Q: What density has been measured for CaSrSi4 (P-3m1, directly measured density)?
A: 2.93 g/cm³.

Task: give the experimental result for Ti2AlN.
Answer: density 4.3 g/cm³